Values from experiment

GaSb (F-43m, zincblende) | measured | piezoelectric coefficient e14 -0.13 C/m²